- Al (film, lowest reported thin-film value, 295 K): resistivity (measured) 2.7 μΩ cm
- Ni0.771Fe0.229 (78 wt% Ni): resistivity (measured) 16 μΩ cm
- MnSi (P213, B20, 298 K): resistivity (measured) 180 μΩ cm
- Ni0.55Fe0.05Co0.40 (film, thin film, magnetisation perpendicular to current): resistivity (measured) 41.5 μΩ cm
- Po (273 K): resistivity (measured) 40 μΩ cm
- Cu (1073 K): resistivity (measured) 7.66 μΩ cm
- Fe0.65Ni0.35 (nominal 36% Ni alloy): resistivity (measured) 75 μΩ cm
- YBa2Cu3O7 (film, in the basal plane, 100 K): resistivity (measured) 70 μΩ cm
- Ta (273 K): resistivity (measured) 12.6 μΩ cm
- Rh (Fm-3m, fcc, 273 K): resistivity (measured) 4.3 μΩ cm
- YBa2Cu3O7 (Tc 92.5 K, in the basal plane, 300 K): resistivity (measured) 428 μΩ cm
- Pt0.900W0.100 (solid-solution alloy, composition converted from wt%): resistivity (measured) 76 μΩ cm
- Ta (Im-3m, bcc, 293 K): resistivity (measured) 12.5 μΩ cm
- Mg (conductivity, pure, 673 K): resistivity (measured) 11.9 μΩ cm
- Au (film, 2700 A film on quartz, annealed 23.7 h at 703 K, 300 K): resistivity (measured) 2.83 μΩ cm
- NiSi2 (film, annealed, approximate value): resistivity (measured) 50 μΩ cm
- Fe (298 K): resistivity (measured) 9.87 μΩ cm
- Cu0.5275Pd0.4725 (400 K): resistivity (measured) 36.47 μΩ cm
- Ni0.25Pt3O4 (conductivity, 298 K): resistivity (measured) 333.3 μΩ cm
- Au (conductivity, 99.9% pure, 172.7 K): resistivity (measured) 1.37 μΩ cm
- Au (ideally pure, 150 K): resistivity (measured) 1.04 μΩ cm
- La1.83Sr0.17CuO4 (optimally doped, in the basal plane, 300 K): resistivity (measured) 420 μΩ cm
- Cu (polycrystal, electrodeposited, sulfate bath, no addition agents): resistivity (measured) 1.72 μΩ cm
- Cu (conductivity, dc, 298 K): resistivity (measured) 1.72 μΩ cm